Laboratory data

[measured] Fe(H2O)6SiF6 (for Fe, 29 K): quadrupole splitting = 3.612 mm/s
[measured] Pr2Fe14B (8j2 site, for Fe, 298 K): quadrupole splitting = 0.67 mm/s
[measured] Al3Mg1.9Fe0.2AlSi5O18 (cordierite, channel Fe2+, for Fe, 298 K): quadrupole splitting = 1.6 mm/s
[measured] Fe(PO2F2)3 (for Fe, 300 K): quadrupole splitting = 0.35 mm/s
[measured] FeSb2 (löllingite, for Fe, 298 K): quadrupole splitting = 1.28 mm/s
[measured] Be3Al2Si6O18 (P6/mcc, powder, beryl (emerald), dilute Fe2+ impurity at Al site, natural Bahia emerald, for Fe, 77 K): quadrupole splitting = 2.83 mm/s
[measured] ZrFe2 (Fd-3m, cubic Laves, first of two magnetic subspectra, for Fe, 298 K): quadrupole splitting = 0.11 mm/s
[measured] Na2Fe5Si8O22(OH)2 (riebeckite, Fe2+ at M3 site, for Fe, 298 K): quadrupole splitting = 2.32 mm/s
[measured] Cs3FeCl5 (for Fe, 300 K): quadrupole splitting = 0.505 mm/s
[measured] Fe2SiO4 (Pnma, fayalite (olivine), Fe2+ at M2 site; natural, 97 mol% fayalite, for Fe, 546 K): quadrupole splitting = 2.08 mm/s
[measured] ZnAl2Te4 (for Te): quadrupole splitting = 6.4 mm/s
[measured] Sb2O4 (powder, α, given as e2qQ, negative sign; Sb(V) site, for Sb, 78 K): quadrupole splitting = 6.1 mm/s